Q: What hole mobility has been measured for AlSb (impurity concentration 1e16 cm-3, 300 K)?
A: 410 cm²/(V s).

Task: give the experimental result for Ba7.77Eu0.12Ga15.83Sn30.39 (I-43m, 1e+20 carriers per cm³, type-VIII clathrate, p-type, Ga flux, Hall, 300 K).
Answer: hole mobility 6.41 cm²/(V s)

Q: What hole mobility has been measured for PbSe (approximate, 290 K)?
A: 1200 cm²/(V s).

Task: give the experimental result for Ga0.7In0.3As (polycrystal, 1e+19 carriers per cm³, 300 K).
Answer: hole mobility 70 cm²/(V s)

Q: What hole mobility has been measured for AlSb (F-43m, zincblende, typical moderately doped material, 300 K)?
A: 420 cm²/(V s).

Task: give the experimental result for InP (film, 8e+13 carriers per cm³, p-type, liquid phase epitaxy layer grown with 0.2 wt% Pr in melt, Hall, 300 K).
Answer: hole mobility 144 cm²/(V s)

Task: give the experimental result for RhAs3 (Im-3, skutterudite, approximate, 298 K).
Answer: hole mobility 3000 cm²/(V s)

Task: give the experimental result for GaN (P63mc, wurtzite, maximum value, p-type, 300 K).
Answer: hole mobility 13 cm²/(V s)

Q: What hole mobility has been measured for Pb0.8Sn0.2Te (3.6e+19 carriers per cm³, p-type, undoped, Hall, 300 K)?
A: 370 cm²/(V s).

Q: What hole mobility has been measured for Bi2Te3 (1.1e+19 carriers per cm³, p-type, in the basal plane, Hall, 300 K)?
A: 351 cm²/(V s).

Q: What hole mobility has been measured for GaAs (6e+13 carriers per cm³, high-purity p-type, 77 K)?
A: 9700 cm²/(V s).

Q: What hole mobility has been measured for Cu2O (film, RF magnetron sputtered at 600 °C, Hall)?
A: 256 cm²/(V s).

Q: What hole mobility has been measured for SiC?
A: 120 cm²/(V s).

Q: What hole mobility has been measured for Si (lattice mobility, intrinsic material, drift, 300 K)?
A: 480 cm²/(V s).

Q: What hole mobility has been measured for CdTe (intrinsic, nominal value, 298 K)?
A: 100 cm²/(V s).

Task: give the experimental result for InP (Zn-implanted p-type layer, annealed 750 C, sheet hole concentration 2.0e14 cm-2, Hall).
Answer: hole mobility 55 cm²/(V s)